Reported measurements

Measurements on Pr2Fe14B (tetragonal, 4.2 K) yield a saturation moment per atom of 2.21 μB.
Measurements on Ag2NiFeF7 (weberite type) yield a saturation moment per atom of 0.191 μB.
Measurements on NiFe2O4 (quenched from 1350 C, extrapolated to 0 K) yield a saturation moment per atom of 0.327 μB.
Measurements on Bi0.85Ca0.15Ti0.25625Fe0.6375Mg0.10625O3 (perovskite, weak ferromagnetism from canted moments, 298 K) yield a saturation moment per atom of 0.00124 μB.
By experiment, one obtains for ZrFe2 (Fd-3m, C15 Laves, 4.2 K) a saturation moment per atom of 1.13 μB.
By experiment, one obtains for CeRh3B2 a saturation moment per atom of 0.067 μB.
By experiment, one obtains for Rh2FeSn (tetragonally distorted Heusler, from low-field study) a saturation moment per atom of 0.76 μB.
Measurements on Mn3.3Ge (tetragonal, possibly Ti3Cu type, extrapolated to 0 K, composition approximate, 0 K) yield a saturation moment per atom of 0.115 μB.
Measurements on EuS (low-temperature saturation) yield a saturation moment per atom of 3.5 μB.
Measurements on Li(Fe0.9Al0.1)5O8 (absolute saturation, 0 K) yield a saturation moment per atom of 0.284 μB.
By experiment, one obtains for Fe0.765Si0.235 a saturation moment per atom of 1.32 μB.
By experiment, one obtains for CuCr1.4Ti0.6S4 (Fd-3m, spinel, 4.5 K) a saturation moment per atom of 0.457 μB.
Measurements on Mn5Ge3 (P63/mcm, Mn5Si3 type) yield a saturation moment per atom of 1.56 μB.
Measurements on Fe3O4 (Fd-3m, spinel, natural magnetite) yield a saturation moment per atom of 0.583 μB.
By experiment, one obtains for DyCo4B (at 5 T, 4.2 K) a saturation moment per atom of 1.03 μB.
By experiment, one obtains for Mg1.5FeTi0.5O4 (Fd-3m, polycrystal, spinel, quenched from 1200 C) a saturation moment per atom of 0.151 μB.
By experiment, one obtains for Zr0.92Ti0.08Zn2 a saturation moment per atom of 0.0777 μB.
By experiment, one obtains for Co2HfSn (Heusler) a saturation moment per atom of 0.393 μB.
By experiment, one obtains for MnCo2O4 a saturation moment per atom of 0.0057 μB.
Measurements on Fe2O3 (γ, spinel with vacant octahedral sites, per Fe8/3O4 formula unit) yield a saturation moment per atom of 0.495 μB.
By experiment, one obtains for Nd5Co21B4 (in 6.5 T, 5 K) a saturation moment per atom of 1.04 μB.
By experiment, one obtains for FeVO3 (at 11 kG, weak net moment, 4.2 K) a saturation moment per atom of 0.03 μB.
Measurements on Fe0.40Ni0.40B0.20 (amorphous) yield a saturation moment per atom of 0.9 μB.
Measurements on HoIr2 (Fd-3m, MgCu2 type, 0 K) yield a saturation moment per atom of 2.5 μB.